Values from experiment

[experimental] Si (Fd-3m, diamond): zone-centre TO phonon = 16 THz
[experimental] GaAs (F-43m, zincblende, 300 K): zone-centre TO phonon = 8.1 THz
[experimental] CdS: zone-centre TO phonon = 6.9 THz
[experimental] C: zone-centre TO phonon = 40 THz
[experimental] Sn (Fd-3m, α (diamond)): zone-centre TO phonon = 6 THz
[experimental] Ni0.7Co0.3O (rock-salt, 4.2 K): zone-centre TO phonon = 12 THz
[experimental] ZnS: zone-centre TO phonon = 8.2 THz
[experimental] CsCl: zone-centre TO phonon = 3.1 THz